Measured properties

- La2(SO4)3(H2O)9 (P63/m): unit cell (experimental) a = 11.017 Å, c = 8.096 Å